Experimental results

P (white (α-P4), 298 K) was studied experimentally, and its standard entropy equals 41.09 J/(mol K).
As measured, Cu3AsTe3 (298 K) is found to have a standard entropy of 286 J/(mol K).
As measured, Na2CO3(H2O)10 (298 K) is found to have a standard entropy of 563 J/(mol K).
GaAs (298 K) was studied experimentally, and its standard entropy equals 62.17 J/(mol K).
Tl2O (298.15 K) was studied experimentally, and its standard entropy equals 145.3 J/(mol K).
As measured, Cd(OH)2 (298 K) is found to have a standard entropy of 95.4 J/(mol K).
CoSO4 (298 K) was studied experimentally, and its standard entropy equals 117 J/(mol K).
As measured, Cs2CO3 (298 K) is found to have a standard entropy of 204 J/(mol K).
As measured, Fe0.95O (wustite, 298 K) is found to have a standard entropy of 59 J/(mol K).
As measured, Li2SiO3 (298.15 K) is found to have a standard entropy of 80.295 J/(mol K).
Rb2CO3 (298 K) was studied experimentally, and its standard entropy equals 181.33 J/(mol K).
Cd3As2 (298 K) was studied experimentally, and its standard entropy equals 207.2 J/(mol K).
As measured, Nb (Im-3m, bcc, 298 K) is found to have a standard entropy of 36.27 J/(mol K).
PbO (298 K) was studied experimentally, and its standard entropy equals 67.8 J/(mol K).
As measured, InP (298 K) is found to have a standard entropy of 59.75 J/(mol K).
YH2 (cubic, 298 K) was studied experimentally, and its standard entropy equals 38.4 J/(mol K).
As measured, SnI2 (298 K) is found to have a standard entropy of 164.8 J/(mol K).
Cu2O (298 K) was studied experimentally, and its standard entropy equals 93.84 J/(mol K).
As measured, Al2O3 (298.15 K) is found to have a standard entropy of 50.92 J/(mol K).
As measured, CrO3 (298 K) is found to have a standard entropy of 73.269 J/(mol K).
As measured, K2PtCl6 (298 K) is found to have a standard entropy of 333.9 J/(mol K).
As measured, Na3AlF6 (α, 298 K) is found to have a standard entropy of 238.6 J/(mol K).
As measured, CuCl (298 K) is found to have a standard entropy of 87.4 J/(mol K).
NH4HSe (298.15 K) was studied experimentally, and its standard entropy equals 102.8 J/(mol K).